Reported measurements

composition	piezoelectric coefficient d33 (measured) [pC/N]
Pb(Mg0.3333Nb0.6667)0.67Ti0.33O3 (ceramic, perovskite, composition near morphotropic phase boundary)	690
CdS (hexagonal 6mm, 298 K)	10.32
Bi2.8Gd0.2TiNbO9 (ceramic, Aurivillius, doped with 0.2 wt% Cr2O3)	18
AlN (film)	5.1
Bi4Ti3O12 (ceramic)	3.5
PbMg0.31Nb0.62Ti0.07O3 (film)	100
Bi0.68Pb0.22Ba0.1Fe0.68Ti0.32O3 (ceramic, perovskite, poled, rhombohedral and tetragonal phases coexist)	100
Bi0.34Pb0.66Sc0.34Ti0.66O3 (tetragonal perovskite, along [001])	200
Bi0.7035Ba0.33Fe0.6499Ga0.0201Ti0.33O3 (ceramic, nominal composition with excess Bi)	402
Ba0.85Bi0.075K0.075TiO3 (ceramic, perovskite)	45
BaTiO3 (ceramic, tetragonal perovskite, polarized ceramic, 298 K)	133
Na0.49745K0.48755Bi0.015Nb0.97Ti0.03O3 (ceramic, perovskite, sintered at 1100 C for 5 h)	190
Na0.5Bi0.5TiO3 (film, approximate, pulsed laser deposited)	25
Na0.5K0.5NbO3 (ceramic)	148
Sr2NaNb5O15 (ceramic, tungsten bronze, textured ceramic, 298 K)	120
Pb0.9Sn0.1Ti0.95Mn0.05O3 (ceramic, tetragonal perovskite)	27
K0.5Na0.5NbO3 (doped with 1% Sr)	110
Li2B4O7	19.4
(Bi0.5Na0.5)0.985La0.01TiO3 (ceramic, perovskite, approximate value)	80
Pb((Zn0.3333Nb0.6667)0.3(Zr0.47Ti0.53)0.7)O3 (ceramic, perovskite, fine-grained, mean grain size 0.65 um)	380
Bi0.47Na0.47Ba0.06TiO3	155
K0.44Na0.52Li0.04Nb0.84Ta0.1Sb0.06O3 (ceramic)	410
K0.4753Na0.4903Ag0.0194Bi0.015Nb0.9312Sb0.0388Zr0.03O3 (ceramic, randomly oriented grains)	290
((Pb0.94Sr0.06)(Zr0.57Ti0.43)O3)0.9(Pb(Mn0.3333Nb0.6667)O3)0.1 (ceramic)	154